Laboratory data

compound, source, Debye temperature [K]
Ho (hexagonal close-packed), measured, 161
V2O3, measured, 580
"Pd (fitted where Cv is about half the Dulong-Petit value, calorimetric)", measured, 275
"FeS2 (cubic, from specific heat at T near half the Debye temperature, calorimetric)", measured, 630
"V3Si (Pm-3n, A15, nonirradiated, calorimetric)", measured, 410
Sr (limit as T approaches 0 K), measured, 147
"Zr (from low-temperature T^3 heat capacity, calorimetric)", measured, 291
Pd, measured, 273
"Al (limit T to 0 K, elastic)", measured, 431
Dy (low-temperature limit), measured, 183
Pd (calorimetric), measured, 283
La (calorimetric), measured, 150
NbC0.961 (calorimetric), measured, 604
"Pd2Si (from fit to resistivity curve, along c, resistivity)", measured, 200
"Ga (orthorhombic, at T about half the Debye temperature, calorimetric)", measured, 240
"Ti0.601Nb0.359Mn0.040 (Im-3m, bcc, beta-annealed and quenched, calorimetric)", measured, 243